Reported measurements

As measured, NaGaBr4 (incongruent) is found to have a melting point of 180 °C.

As measured, As2O5 (under oxygen pressure to prevent decomposition) is found to have a melting point of 740 °C.

CaSO4 (high-temperature form, after transition at 1193 C) was studied experimentally, and its melting point equals 1400 °C.

As measured, Sn3As2 (orthorhombic) is found to have a melting point of 585 °C.

As measured, Al (cubic) is found to have a melting point of 660 °C.

As measured, SO3 is found to have a melting point of 17 °C.

PbF2 (Fm-3m, fluorite) was studied experimentally, and its melting point equals 835 °C.

As measured, Zn (at 1 atm, IPTS fixed point) is found to have a melting point of 420 °C.

Se was studied experimentally, and its melting point equals 217 °C.

As measured, Ag2Ba3 is found to have a melting point of 340 °C.

LaCl3 (anhydrous) was studied experimentally, and its melting point equals 860 °C.

ZnGeAs2 (or peritectic or liquidus temperature) was studied experimentally, and its melting point equals 875 °C.